{"formula": "Pb2Mg2Si2O7(OH)2 (at 589 nm, molybdophyllite, in the basal plane)", "source": "experimental", "refractive index": 1.815}
{"formula": "YbPO4 (at 589 nm, along c)", "source": "experimental", "refractive index": 1.853}
{"formula": "NaGaGe3O8 (at 589 nm, least principal value)", "source": "experimental", "refractive index": 1.638}
{"formula": "ThO2 (film, at 248 nm)", "source": "experimental", "refractive index": 1.9}
{"formula": "ZnCO3 (R-3c, at 589 nm, smithsonite, 97% ZnCO3, 3% (Ca,Fe)CO3, along c)", "source": "experimental", "refractive index": 1.621}
{"formula": "SiC (R3m, at 616 nm, 15R, along c)", "source": "experimental", "refractive index": 2.6879}
{"formula": "MgAl2O4 (Fd-3m, at 589 nm, spinel, natural crystal)", "source": "experimental", "refractive index": 1.718}
{"formula": "Ca(UO2)(CO3)2(H2O)3 (at 589 nm, metazellerite, mean index)", "source": "experimental", "refractive index": 1.626}
{"formula": "Al2O3", "source": "experimental", "refractive index": 1.765}
{"formula": "CuAlSe2 (at 600 nm, in the basal plane)", "source": "experimental", "refractive index": 2.656}
{"formula": "LiNbO3 (at 532 nm, doped with 5% MgO, along c)", "source": "experimental", "refractive index": 2.233}
{"formula": "Rb2BeF4", "source": "experimental", "refractive index": 1.383}
{"formula": "CaTiSiO5 (at 589 nm, sphene, greatest principal value)", "source": "experimental", "refractive index": 2.034}
{"formula": "NaHIO3(OH)3(H2O) (at 530 nm, along c, 298 K)", "source": "experimental", "refractive index": 1.676}
{"formula": "CdTe (at 413.3 nm)", "source": "experimental", "refractive index": 3.37}
{"formula": "NaAlSiO4 (at 589 nm, nepheline, in the basal plane)", "source": "experimental", "refractive index": 1.532}
{"formula": "CdS (at 589 nm, hexagonal, point group 6mm, along c)", "source": "experimental", "refractive index": 2.519}
{"formula": "BaAl2Si2O8 (at 589 nm, hexagonal celsian, synthetic, 96 mol% celsian, in the basal plane)", "source": "experimental", "refractive index": 1.573}
{"formula": "Fe2TiO5 (at 671 nm, pseudobrookite, Li light, least principal value)", "source": "experimental", "refractive index": 2.38}
{"formula": "PbO (at 589 nm)", "source": "experimental", "refractive index": 2.6}
{"formula": "CaF2 (Fm-3m, at 627 nm, fluorite, 291 K)", "source": "experimental", "refractive index": 1.433}
{"formula": "Ir3Si5 (film, at 590.4 nm, polycrystalline film)", "source": "experimental", "refractive index": 3.58}
{"formula": "MgSO4(H2O)7 (at 589 nm, orthorhombic, middle principal value)", "source": "experimental", "refractive index": 1.4555}
{"formula": "WSi2 (I4/mmm, at 400 nm, C11b, along c)", "source": "experimental", "refractive index": 3.369}
{"formula": "GdCl3(H2O)6 (at 589.3 nm, monoclinic, greatest principal value)", "source": "experimental", "refractive index": 1.575}
{"formula": "ZnGeP2 (at 5300 nm, in the basal plane, 293 K)", "source": "experimental", "refractive index": 3.11}
{"formula": "ZnS (at 589.3 nm, birefringent uniaxial form, in the basal plane)", "source": "experimental", "refractive index": 2.356}
{"formula": "CdGeAs2 (at 10600 nm, tetragonal, in the basal plane)", "source": "experimental", "refractive index": 3.5046}
{"formula": "Si (mid-IR window material, rounded value)", "source": "experimental", "refractive index": 3.5}
{"formula": "VOSO4(H2O)5 (at 589 nm, minasragrite, greatest principal value)", "source": "experimental", "refractive index": 1.542}
{"formula": "ZnO (P63mc, wurtzite, 300 K)", "source": "experimental", "refractive index": 2}
{"formula": "CdGeAs2 (long-wavelength electronic limit n_inf, extrapolated, along c)", "source": "experimental", "refractive index": 3.608}